Values from experiment

Experiments find that LiNbO3 (R3c, at 1064 nm) has a refractive index of 2.23.
Experiments find that CaMgSi2O6 (C2/c, at 589 nm, diopside, natural, near-ideal composition, greatest principal value) has a refractive index of 1.695.